| Material | $E_g$ (eV) |
|---|---|
| K₄Nb₆O₁₇ | 3.3 |
| Nb₃Si | 0 |